Experimental results

composition	effective paramagnetic moment (experimental) [μB]
K3FeO4 (high-spin tetrahedral Fe(V), for Fe)	3.71
CeAg2Sn2 (for Ce)	1.74
UCo2Ge2 (HT modification, for U)	1.58
Nd2NiB10 (Pbam, for Nd)	3.03
KFeCl3 (Pnma, for Fe)	5.5
CeOsSi3 (BaNiSn3 type, for Ce)	1.03
Nd2O3 (body-centered cubic, for Nd)	3.66
WCl5 (independent of temperature, for W)	1
La0.5Bi0.5Mn0.5Fe0.5O3 (Pnma, polycrystal, orthorhombic perovskite, average over Mn and Fe, printed per formula unit with one magnetic atom)	5.49
Cr(NH3)5I2 (for Cr, 90 K)	4.87
Co(NO3)2(H2O)6 (for Co)	4.58
V2O3 (R-3c, corundum, from room-temperature susceptibility, for V, 293 K)	1.49
UN (Fm-3m, NaCl type, high-temperature slope, approximate, for U)	3.2
Nd2(SO4)3(H2O)8 (from room-temperature susceptibility, Curie law without Weiss constant, for Nd, 298 K)	3.52
KMnF3 (for Mn)	5.94
Ta6Br15 (per Ta6 cluster, not per Ta atom, for Ta, 623 K)	2.17